composition & method & activation energy of diffusion [kJ/mol] \\
\hline
Fe0.45Mn0.55 (γ, chemical interdiffusion coefficient, for Mn, 1283 to 1523 K) & experiment & 289 \\
LaPO4 (P21/c, monazite, 3He, synthetic, proton-bombarded, 569 um grain, for He) & experiment & 183 \\
Cu0.39Zn0.61 (γ, chemical interdiffusion coefficient, for Zn, 648 to 923 K) & experiment & 92 \\
Ti3Ge0.5Si0.5C2 (Si-Ge interdiffusion coefficient at Matano composition, for Si-Ge, 1473 to 1773 K) & experiment & 350 \\
Al0.206Fe0.794 (polycrystal, for Co) & experiment & 251 \\
Pb (for Pb, 453 to 598 K) & experiment & 108 \\
Ta (interstitial solute, for N) & experiment & 158 \\
BeO (for Be, 1373 to 2073 K) & experiment & 264 \\
Ge (for Te, 1043 to 1173 K) & experiment & 274 \\
Zr (Im-3m, β (bcc), for O) & experiment & 172 \\
Sn (body-centred tetragonal, for Ag, along c, 403 to 503 K) & experiment & 52 \\
Ti0.967Co0.033 (for Ti) & experiment & 140 \\
Cu (polycrystal, for Sn, 953 to 1183 K) & experiment & 188 \\
Zr (polycrystal, for V, 1166 to 1480 K) & experiment & 117 \\